Measured properties

FeF2 (relative to alpha-Fe, for Fe, 298 K) by measurement -> isomer shift 1.37 mm/s
Fe2O3 (γ, against Fe metal; A site, for Fe, 300 K) by measurement -> isomer shift 0.18 mm/s
Fe2F5(H2O)2 (Fe3+ site, relative to metallic iron at RT, for Fe, 80 K) by measurement -> isomer shift 0.56 mm/s
Fe2O3 (R-3c, powder, hematite, relative to alpha-Fe at room temperature; in milled and annealed mixture, for Fe, 298 K) by measurement -> isomer shift 0.37 mm/s
AuBr3 (relative to Au/Pt source at 4.2 K, for Au, 4.2 K) by measurement -> isomer shift 0.48 mm/s
RuBr3 (relative to Ru metal, for Ru, 4.2 K) by measurement -> isomer shift -0.75 mm/s
YSr2Cu2.8Fe0.2O7 (relative to alpha-Fe; doublet I, square-planar Cu(1) site; oxygen content nominal, for Fe, 298 K) by measurement -> isomer shift 0.14 mm/s
SnCl2 (relative to BaSnO3 source at room temperature, for Sn, 77 K) by measurement -> isomer shift 4.04 mm/s